compound & method & activation energy of diffusion [kJ/mol] \\
\hline
Fe (bcc, for O) & experiment & 97.5 \\
Al2O3 (above 1450 C, for O) & experiment & 572 \\
V (for Cr, 1233 to 1473 K) & experiment & 270.5 \\
Mg2SiO4 (forsterite, for O, along [001], 1698 to 1901 K) & experiment & 379.9 \\
Al (for Cr, 859 to 922 K) & experiment & 253 \\
Cr0.049Ni0.951 (polycrystal, for Ni, 1223 to 1523 K) & experiment & 253.3 \\
NaAlSi3O8 (powder, albite, in CO2 at 0.1 MPa, for O, 1023 to 1223 K) & experiment & 90 \\
Ca2MgSi2O7 (akermanite, tracer, in N2, for Ni, along c, 1373 to 1573 K) & experiment & 200 \\
Fe (Im-3m, polycrystal, α, paramagnetic, for Nb, 1059 to 1162 K) & experiment & 252 \\
Ti0.98Al0.02 (chemical diffusion, for Al, 1256 to 1523 K) & experiment & 91.8 \\
Rb (for Rb, 280 to 312 K) & experiment & 39.3 \\
Mg2SiO4 (forsterite, for O) & experiment & 475 \\
Nb (for Co, 1347 to 2173 K) & experiment & 257.2 \\
Fe (Im-3m, α, for C) & experiment & 75.8 \\
ThO2 (for Th, 2119 to 2318 K) & experiment & 625.93 \\
Ti (β, high-temperature term of two-exponential fit, for Fe, 1200 to 1900 K) & experiment & 254 \\